Measured properties

compound & method & bond length [Å] \\
\hline
Lu (P63/mmc, α, hcp (A3), for Lu-Lu, 298 K) & experiment & 3.434 \\
Bi2MoO6 (koechlinite, shortest of several distances, for Bi-O) & experiment & 2.25 \\
Tl (to 6 neighbours in same close-packed layer, for Tl-Tl, 298 K) & experiment & 3.457 \\
Ce2O3 (La2O3 type, mean M-O distance, for Ce-O) & experiment & 2.505 \\
Tb3Fe5O12 (Ia-3d, garnet, octahedral Fe site, for Fe-O, 673 K) & experiment & 2.025 \\
(NH4)2Ni(SO4)2(H2O)6 (P21/c, Tutton salt, shortest of three metal-water distances (M-O9), for Ni-O) & experiment & 2.04 \\
CePt4Ge12 (Im-3, filled skutterudite, for Pt-Ge) & experiment & 2.4843 \\
KMnCl3(H2O)2 (P-1, triclinic, Cl3 site, for Mn-Cl) & experiment & 2.482 \\
SnF4 (shortest (terminal) of three M-X distances in the MX6 octahedron, for Sn-F) & experiment & 1.874 \\
FeF2 (two short bonds of compressed octahedron, for Fe-F) & experiment & 1.99 \\
Fe75P25 (amorphous, mean distance from partial pair distribution, for P-Fe) & experiment & 2.38 \\
Nb6Sn5 (oI44, shorter of alternating spacings in Sn chains, for Sn-Sn) & experiment & 2.76 \\
CoZr3 (Cmcm, PuBr3 (BRe3) type, for Co-Zr) & experiment & 2.58 \\
Na2Cu(CO3)2(H2O)3 (P21/c, oxygen not coordinated, for C-O) & experiment & 1.263 \\
RbBr (Fm-3m, rock salt, for Rb-Br) & experiment & 3.45 \\
PdCl2 (four-coordinate metal, for Pd-Cl) & experiment & 2.31 \\
Sr2Mg(BO3)2 (average over the Sr coordination shell, for Sr-O) & experiment & 2.657 \\
Lu3Ga5O12 (Ia-3d, garnet, tetrahedral site, for Ga-O) & experiment & 1.852 \\
RbBiF4 (Fm-3m, fluorite, for Rb-F, 473 K) & experiment & 2.54 \\
XeO3 (solid, one of three inequivalent bonds, for Xe-O) & experiment & 1.76 \\
YTc2Cl8(H2O)9 (for Tc-Tc) & experiment & 2.105 \\
Fe (δ, bcc, for Fe-Fe, 1667 K) & experiment & 2.53 \\
Bi2O3 (P21/c, α, shortest bond at Bi(2) site, for Bi-O) & experiment & 2.14 \\
Mg3(SiO4)F1.8(OH)0.2 (Pnma, norbergite, mean over SiO4 tetrahedron, for Si-O) & experiment & 1.63 \\
In (shorter of two neighbour distances, for In-In) & experiment & 3.24 \\
PrAs (Fm-3m, NaCl type, for Pr-As) & experiment & 3 \\
Gd2Cl3 (shortest Gd-Gd distance, along shared octahedron edges, for Gd-Gd) & experiment & 3.37 \\
NaNO2 (Imm2, III, refinement including rotational motion, for N-O, 423 K) & experiment & 1.267 \\
LaFe0.97Zr0.03O3 (Pnma, powder, orthorhombic perovskite, shortest of three Fe/Zr-O distances, for Fe-O, 298 K) & experiment & 1.9281 \\
Ca3(SiO3OH)2(H2O)2 (afwillite, average over Ca coordination polyhedra, for Ca-O) & experiment & 2.467 \\
P4Se3 (Pnma, mean within P4Se3 molecule, for P-P) & experiment & 2.25 \\
V2O3 (insulating low-temperature phase, shortest V-V pair along hexagonal c, for V-V, along c) & experiment & 2.75 \\